Experimental results

- Cd (heat of sublimation at 298 K, 298 K): cohesive energy (experimental) 1.16 eV per atom
- MnF2: cohesive energy (experimental) 4.44 eV per atom
- In (heat of sublimation at 298 K, selected value, 298 K): cohesive energy (experimental) 2.4718 eV per atom
- S (orthorhombic): cohesive energy (experimental) 2.85 eV per atom